When Mo (298 K) is measured, the Young's modulus is 333.43 GPa.

Researchers measured Au (Fm-3m, fcc) and found that its Young's modulus is 80.41 GPa.

When (ZrO2)0.97(Y2O3)0.03 (ceramic, tetragonal, approximate) is measured, the Young's modulus is 240 GPa.

When Al (polycrystal, microwave sintered and hot extruded) is measured, the Young's modulus is 71.65 GPa.

When Ni75Si8B17 (amorphous) is measured, the Young's modulus is 105 GPa.

Researchers measured Ca (Fm-3m, fcc, average modulus) and found that its Young's modulus is 24.1 GPa.

When SiO2 (amorphous, film, TEOS-deposited, before annealing, approximate) is measured, the Young's modulus is 56 GPa.

Researchers measured ZrB2 and found that its Young's modulus is 489 GPa.

Researchers measured Cu (293 K) and found that its Young's modulus is 118 GPa.

When W is measured, the Young's modulus is 412 GPa.

When Cu (sheet glued on graphite, 298 K) is measured, the Young's modulus is 114 GPa.

Researchers measured As2O3 (amorphous) and found that its Young's modulus is 11.9 GPa.

When InP (along [001], 300 K) is measured, the Young's modulus is 61 GPa.

When (ZrO2)0.97(Y2O3)0.03 (ceramic, tetragonal, static modulus, TZP ceramic 1, 298 K) is measured, the Young's modulus is 204 GPa.

Researchers measured La0.9Sr0.1Ga0.8Mg0.2O3 (ceramic, oxygen-deficient (O3-delta), bulk sample) and found that its Young's modulus is 190 GPa.

Researchers measured SiC (ceramic, sintered, typical value) and found that its Young's modulus is 400 GPa.

When C (monolayer, graphene, single-layer graphene, in the basal plane) is measured, the Young's modulus is 1020 GPa.

When W (drawn metal fibre) is measured, the Young's modulus is 410 GPa.

When Cu (fcc) is measured, the Young's modulus is 111 GPa.

When Cu (polycrystal, rolled) is measured, the Young's modulus is 124.6 GPa.

When Ni (293 K) is measured, the Young's modulus is 193 GPa.

When Tb is measured, the Young's modulus is 57.52 GPa.

Researchers measured SiC (whisker, typical value, along fibre length) and found that its Young's modulus is 480 GPa.

Researchers measured SiC (hexagonal (α), 293 K) and found that its Young's modulus is 386 GPa.

When Zr (P63/mmc, α (hcp)) is measured, the Young's modulus is 90 GPa.

Researchers measured Zr (polycrystal, reactor grade, low Hf) and found that its Young's modulus is 96.5 GPa.

Researchers measured SiC (ceramic, sintered, typical of literature values, 1673 K) and found that its Young's modulus is 372 GPa.

Researchers measured Al and found that its Young's modulus is 70.26 GPa.

Researchers measured FeB and found that its Young's modulus is 539 GPa.

When Ni0.95Co0.05 is measured, the Young's modulus is 200 GPa.

When Al2O3 (R-3c, polycrystal, α, continuous fibre, 98% dense) is measured, the Young's modulus is 379 GPa.

Researchers measured Si3N4 (ceramic, typical average value) and found that its Young's modulus is 280 GPa.